Laboratory data

Ti (P63/mmc, α, hcp, 298 K) by measurement -> unit cell a = 2.944 Å, c = 4.674 Å
Zn(H3O)PO4 (P63) by measurement -> unit cell a = 10.689 Å, c = 8.708 Å
Sb (hexagonal) by measurement -> unit cell a = 4.307 Å, c = 11.273 Å
Ni0.6Cu0.4Fe2O4 (Fd-3m, powder, cubic spinel) by measurement -> unit cell a = 8.33 Å
Nb3Ir (Pm-3n, Cr3Si type (A15)) by measurement -> unit cell a = 5.136 Å
La0.92Sr0.08Ga0.92Ti0.08O3 (R-3c, powder, rhombohedral perovskite, R-3c, 1203 K) by measurement -> unit cell a = 5.566 Å, c = 13.56 Å
MgWO4 (monoclinic) by measurement -> unit cell a = 4.929 Å, b = 5.675 Å
Ni2Si (θ, B8, phase stable above 1200 C) by measurement -> unit cell a = 3.81 Å, c = 4.89 Å
Al (fcc, with equilibrium trace of dissolved Fe) by measurement -> unit cell a = 4.049 Å
La1.5Mg0.5Ni7 (P63/mmc, Ce2Ni7 type) by measurement -> unit cell a = 5.029 Å, c = 24.22 Å
PbZr0.52Ti0.48O3 (monoclinic, 20 K) by measurement -> unit cell a = 5.722 Å, b = 5.71 Å, c = 4.137 Å
Pr2O3 (cubic) by measurement -> unit cell a = 11.138 Å
HgAl2S4 (tetragonal, chalcopyrite type) by measurement -> unit cell c = 10.24 Å
YBa2Cu3O7 (ceramic, orthorhombic) by measurement -> unit cell c = 11.69 Å
Gd2O3 (Ia-3) by measurement -> unit cell a = 10.79 Å
P (metallic phosphorus (orthorhombic)) by measurement -> unit cell a = 3.32 Å, b = 4.39 Å, c = 10.52 Å